Reported measurements

Q: What superconducting temperature has been measured for Ir2Ga9 (Pc, distorted Co2Al9 type)?
A: 2.2 K.

Q: What superconducting temperature has been measured for Nb (five-fold electron-beam remelted)?
A: 9.46 K.

Task: give the experimental result for LuRh4B4.
Answer: superconducting temperature 11.4 K

Task: give the experimental result for YBa2Cu3O7 (oxygen deficiency near 0).
Answer: superconducting temperature 92 K

Q: What superconducting temperature has been measured for Bi2Sr2CaCu2O8 (film, 2212, zero resistance, film with c = 30.899 A, oxygen content not determined)?
A: 83 K.

Task: give the experimental result for HgBa2Ca2Cu3O8 (tetragonal Hg-1223).
Answer: superconducting temperature 134 K

Task: give the experimental result for Eu0.25Ca0.75RbFe4As4 (P4/mmm, polycrystal, 1144-type, approximate onset of diamagnetism).
Answer: superconducting temperature 36 K

Q: What superconducting temperature has been measured for V3Pt (Pm-3n, A15)?
A: 3.7 K.

Task: give the experimental result for Nb (film, 3000 A thick film).
Answer: superconducting temperature 8.5 K

Task: give the experimental result for TlSr2Ca0.4Y0.6Cu2O7 (Tl1212).
Answer: superconducting temperature 80 K

Q: What superconducting temperature has been measured for La3Te4 (I-43d, Th3P4 type)?
A: 5.3 K.

Task: give the experimental result for ErBa2Cu3O7 (Pmmm, ceramic, orthorhombic YBa2Cu3O7 type, zero resistance).
Answer: superconducting temperature 90.5 K

Task: give the experimental result for YBa2Cu3O7 (bulk sample, oxygen slightly deficient).
Answer: superconducting temperature 89 K

Q: What superconducting temperature has been measured for SmFeAsO0.85 (1111-type, oxygen-deficient, high-pressure synthesis)?
A: 55 K.

Task: give the experimental result for ErMo6S8 (hR15 (Mo6PbS8)).
Answer: superconducting temperature 2.2 K

Task: give the experimental result for Rb3C60.
Answer: superconducting temperature 29.8 K

Q: What superconducting temperature has been measured for NbO (NaCl-related, ordered vacancies)?
A: 1.2 K.

Task: give the experimental result for Nb3Au (Pm-3n, A15, highest of several samples, quenched from melt and annealed).
Answer: superconducting temperature 11.1 K

Q: What superconducting temperature has been measured for Cu0.12Bi2Se3 (Cu-intercalated, approximate)?
A: 3.8 K.

Task: give the experimental result for TiC.
Answer: superconducting temperature 1.1 K

Task: give the experimental result for La0.99Sm0.01.
Answer: superconducting temperature 4.5 K

Task: give the experimental result for YBa2Cu3O7 (ceramic, 16O-enriched, nitrate-derived, near full oxygenation).
Answer: superconducting temperature 93.5 K

Q: What superconducting temperature has been measured for NbRh (P42/mnm, D8_b)?
A: 4.1 K.

Task: give the experimental result for Nb3Ge (Pm-3n, film, A15, transition midpoint, sputtered film).
Answer: superconducting temperature 21.5 K

Q: What superconducting temperature has been measured for YAlAu2 (CsCl type)?
A: 1.9 K.

Q: What superconducting temperature has been measured for Al (zero magnetic field)?
A: 1.18 K.

Q: What superconducting temperature has been measured for CeCu2.1Si2 (approximate value)?
A: 0.78 K.

Task: give the experimental result for Mo0.14U0.86 (γ-U).
Answer: superconducting temperature 2.02 K

Q: What superconducting temperature has been measured for Tl2Ba2Ca2Cu3O10 (Tl-2223, diamagnetic onset in 0.5 G field along c)?
A: 118 K.

Q: What superconducting temperature has been measured for Nb3Sn (Pm-3n, A15, record value)?
A: 18.3 K.

Task: give the experimental result for Mo (pure, free of iron).
Answer: superconducting temperature 0.92 K

Q: What superconducting temperature has been measured for RhBi2?
A: 2.9 K.